Values from experiment

Q: What smallest direct gap has been measured for AlAs?
A: 3.2 eV.

Q: What smallest direct gap has been measured for Sb2Se3 (orthorhombic, 298 K)?
A: 1.17 eV.

Task: give the experimental result for FeSi2 (film, β, reference film, same growth conditions).
Answer: smallest direct gap 0.87 eV

Q: What smallest direct gap has been measured for AgF (direct transition at zone centre)?
A: 4.63 eV.

Task: give the experimental result for Si (vertical transition at Gamma, onset of strong direct absorption).
Answer: smallest direct gap 3.4 eV

Q: What smallest direct gap has been measured for ReSi1.75 (film, polycrystalline film, optical)?
A: 0.36 eV.

Task: give the experimental result for Cu3N (film, direct, activated reactive evaporation).
Answer: smallest direct gap 2.15 eV

Q: What smallest direct gap has been measured for FeSi2 (film, β, epitaxial on Si(100), optical transmission, 10 K)?
A: 0.93 eV.